Experimental results

formula, source, unit cell
AlF3(H2O)3 (hexagonal), experimental, "a = 9.23 Å, c = 9.36 Å"
"CaZrO3 (GdFeO3-type orthorhombic perovskite, 298 K)", experimental, "a = 5.59 Å, b = 5.76 Å, c = 8.02 Å"